With a bandgap of 2.09 eV, B4C is a semiconductor.

C8Cs is a metallic conductor, and has no bandgap.